Laboratory data

In the laboratory, Ni0.958Mo0.042 shows a saturation moment per atom of 0.37 μB.
According to lab measurements, GdRh (4.2 K) has a saturation moment per atom of 3.3 μB.
According to lab measurements, Fe0.875Ru0.125 has a saturation moment per atom of 1.17 μB.
According to lab measurements, Mn3O4 (in a field of 10 kOe) has a saturation moment per atom of 0.267 μB.